| compound | formation enthalpy [kJ/mol], lab-measured |
|---|---|
| Ni(OH)3 (298 K) | -679 |
| NaClO4 (Cmcm, orthorhombic (H0_1), 298 K) | -386 |